Measured properties

PrBi (Fm-3m, NaCl type) | measured | Curie-Weiss temperature 0 K
K2WBr6 | measured | Curie-Weiss temperature -200 K
TmTe | measured | Curie-Weiss temperature -1.5 K
Ga2Mn1.5Cr0.5O7 (Fd-3m, pyrochlore) | measured | Curie-Weiss temperature -151.59 K
Gd (α, fit 363-634 K) | measured | Curie-Weiss temperature 302 K
PtMnSb | measured | Curie-Weiss temperature 670 K
MnAs (P63/mmc, NiAs type) | measured | Curie-Weiss temperature 293 K
MnSO4(NH4)2SO4(H2O)6 (Curie-Weiss fit to paramagnetic susceptibility) | measured | Curie-Weiss temperature -0 K
Dy (fit above 150 K) | measured | Curie-Weiss temperature 150 K
TbNi2B2C (powder) | measured | Curie-Weiss temperature 0 K
PuZn2 (Fd-3m, cubic Laves phase (MgCu2 type)) | measured | Curie-Weiss temperature -30 K
EuZn2As2 (polycrystal) | measured | Curie-Weiss temperature 21.2 K
NdOs4Sb12 (Im-3, filled skutterudite, Curie-Weiss fit above about 50 K) | measured | Curie-Weiss temperature -43 K
TbCo1.8B2 | measured | Curie-Weiss temperature 76 K
ErBa2Cu3O7 (orthorhombic 1-2-3) | measured | Curie-Weiss temperature -12.3 K
LiGdO2 | measured | Curie-Weiss temperature -5 K
TmPdSb (F-43m, MgAgAs type) | measured | Curie-Weiss temperature -3 K
EuFe4Sb12 (Im-3, filled skutterudite) | measured | Curie-Weiss temperature 19 K
GdCo4B4 | measured | Curie-Weiss temperature -5 K
EuRu4Sb12 (Im-3, filled skutterudite) | measured | Curie-Weiss temperature 6.1 K
NiSO4(H2O)4 (powder, Curie-Weiss fit above 139.7 K, 139.7 to 293.8 K) | measured | Curie-Weiss temperature -10.6 K
K2ReBr6 | measured | Curie-Weiss temperature -80 K
NdCr2Si2C (P4/mmm, polycrystal, CeMg2Si2 type, modified Curie-Weiss fit) | measured | Curie-Weiss temperature 20 K
TmFe4Al8 (I4/mmm, ThMn12 type) | measured | Curie-Weiss temperature 7 K